Values from experiment

When Zr (P63/mmc, polycrystal, α, for Mo, 873 to 1123 K) is measured, the diffusion prefactor D0 is 6.22e-08 cm²/s.
Researchers measured MgAl2O4 (spinel, for O) and found that its diffusion prefactor D0 is 0.0022 cm²/s.
When Al (for In, 715 to 929 K) is measured, the diffusion prefactor D0 is 1.2 cm²/s.
When Ta (bcc, below -75 C, small D concentration, for D) is measured, the diffusion prefactor D0 is 1.2e-06 cm²/s.
Researchers measured Pb (for Pb, 423 to 593 K) and found that its diffusion prefactor D0 is 0.887 cm²/s.
Researchers measured Ta (0.2-4.3 at.% H, for H, 250 to 573 K) and found that its diffusion prefactor D0 is 0.00044 cm²/s.
Researchers measured SiC (P63mc, 6H, probably substitutional diffusion, for Be, 2223 to 2523 K) and found that its diffusion prefactor D0 is 32 cm²/s.
When U (for Nb, 1064 to 1375 K) is measured, the diffusion prefactor D0 is 0.0487 cm²/s.
When W (polycrystal, for Fe, 1213 to 1513 K) is measured, the diffusion prefactor D0 is 0.014 cm²/s.
When In (for In, along c, 317 to 417 K) is measured, the diffusion prefactor D0 is 2.7 cm²/s.
Researchers measured PbS (S excess, for Pb, 773 to 1073 K) and found that its diffusion prefactor D0 is 5.5e-07 cm²/s.
Researchers measured Pd (self-diffusion, for Pd) and found that its diffusion prefactor D0 is 0.21 cm²/s.
Researchers measured Fe (Fm-3m, γ, for N) and found that its diffusion prefactor D0 is 0.033 cm²/s.
When Si (for S) is measured, the diffusion prefactor D0 is 0.047 cm²/s.
When Cu (for Ni, 1128 to 1328 K) is measured, the diffusion prefactor D0 is 1.93 cm²/s.
When Ba (for H) is measured, the diffusion prefactor D0 is 0.004 cm²/s.
Researchers measured Fe (Fm-3m, fcc, for Fe) and found that its diffusion prefactor D0 is 0.7 cm²/s.
When SiO2 (amorphous, first of two listed sets, activation energy 0.8 eV, for Au) is measured, the diffusion prefactor D0 is 8.2e-10 cm²/s.
When V0.02Zr0.98 (polycrystal, for Zr, 1166 to 1480 K) is measured, the diffusion prefactor D0 is 0.00014 cm²/s.
When Co (dilute solution, for Fe, 1138 to 1678 K) is measured, the diffusion prefactor D0 is 0.09 cm²/s.
Researchers measured U (Im-3m, polycrystal, γ, for Zr, 1073 to 1273 K) and found that its diffusion prefactor D0 is 0.00039 cm²/s.
When Sn (for Ni, along c, 298 to 373 K) is measured, the diffusion prefactor D0 is 0.0192 cm²/s.
When Fe (Im-3m, α, bcc, paramagnetic range, for W) is measured, the diffusion prefactor D0 is 0.29 cm²/s.
When Au (protium, absence of trapping, for H) is measured, the diffusion prefactor D0 is 0.00056 cm²/s.
Researchers measured Th (alpha, for H, 573 to 1173 K) and found that its diffusion prefactor D0 is 0.0029 cm²/s.
When Na (Im-3m, bcc, high-temperature term of two-exponential fit, for Na) is measured, the diffusion prefactor D0 is 0.29 cm²/s.
When Cu0.557Zn0.443 (for Cu, 913 to 1143 K) is measured, the diffusion prefactor D0 is 0.038 cm²/s.
Researchers measured Ta (volume diffusion, Nb-95 tracer, for Nb, 1273 to 2773 K) and found that its diffusion prefactor D0 is 0.36 cm²/s.
Researchers measured Al2O3 (for O, 1873 to 2053 K) and found that its diffusion prefactor D0 is 1900 cm²/s.
When NaCl (for Na, 873 to 999 K) is measured, the diffusion prefactor D0 is 33.1 cm²/s.
Researchers measured Si (interstitial impurity, for H) and found that its diffusion prefactor D0 is 0.0094 cm²/s.
Researchers measured ZrN0.96 (Fm-3m, polycrystal, rock-salt, for N, 2673 to 2873 K) and found that its diffusion prefactor D0 is 260 cm²/s.